Laboratory data

Researchers measured BiONO3 and found that its density is 4.928 g/cm³.

Researchers measured Cu1.79S (digenite, deformed fluorite, cubic, Cu-rich side, 298 K) and found that its density is 5.605 g/cm³.

When Fe (bc cubic, 293 K) is measured, the density is 7.86 g/cm³.

When SiC (ceramic, hot-pressed, dense, <1% foreign phase) is measured, the density is 3.2 g/cm³.

When PtBe12 is measured, the density is 4.521 g/cm³.

When Ca5(PO4)3F (fluorapatite) is measured, the density is 3.16 g/cm³.

When Ca2Mg5Si8O22(OH)2 (tremolite, 298 K) is measured, the density is 2.976 g/cm³.

When CaCO3 (powder, typical pigment, from specific gravity) is measured, the density is 2.7 g/cm³.

When Pb5(PO4)3Cl (pyromorphite, specific gravity of mineral) is measured, the density is 7.04 g/cm³.

When ZrO2 (ceramic, hot isostatically pressed engineering zirconia) is measured, the density is 6 g/cm³.

Researchers measured WS2 (288 to 298 K) and found that its density is 7.5 g/cm³.

When S (rhombic α, 293 K) is measured, the density is 2.07 g/cm³.

When AgI (α, 419 K) is measured, the density is 6.07 g/cm³.

Researchers measured AuCl (I41/amd, tetragonal) and found that its density is 7.81 g/cm³.

When FeF3 (293 K) is measured, the density is 3.52 g/cm³.

Researchers measured LiNbO3 (trigonal (3m)) and found that its density is 4.65 g/cm³.

Researchers measured Na3Zr1.833Si1.333P1.667O12 (rhombohedral NASICON, theoretical density from X-ray cell) and found that its density is 3.196 g/cm³.

Researchers measured Gd2(SeO4)3(H2O)10 (orthorhombic) and found that its density is 3.048 g/cm³.

Researchers measured Co3S4 (Fd-3m, linnaeite, calculated from X-ray cell) and found that its density is 4.85 g/cm³.

Researchers measured C2H17O5(Si46O92) (melanophlogite) and found that its density is 2.01 g/cm³.

When CuS (covellite) is measured, the density is 4.6 g/cm³.

When Sn (listed as specific gravity) is measured, the density is 7.3 g/cm³.

When CaAl2Si2O8 (anorthite (triclinic feldspar)) is measured, the density is 2.76 g/cm³.

Researchers measured Na2BeF4 (α' (orthorhombic)) and found that its density is 2.64 g/cm³.

When FeIn2S4 (Fd-3m, spinel, 298 K) is measured, the density is 4.49 g/cm³.

When CuPb3TeO5(OH)2(CO3) (agaite, orthorhombic, calculated from X-ray cell) is measured, the density is 6.993 g/cm³.

When Co(NH3)6CuCl4.76 (Fd-3c) is measured, the density is 2 g/cm³.

Researchers measured Cu (polycrystal, electrodeposited, fluoborate bath, fibrous) and found that its density is 8.926 g/cm³.

Researchers measured Mg2Si (Fm-3m, antifluorite) and found that its density is 2 g/cm³.

Researchers measured In (printed as specific gravity) and found that its density is 7.362 g/cm³.

Researchers measured MgSO3(H2O)3 (orthorhombic, calculated from unit cell) and found that its density is 2.117 g/cm³.

Researchers measured Cs3Sb (X-ray density) and found that its density is 4.54 g/cm³.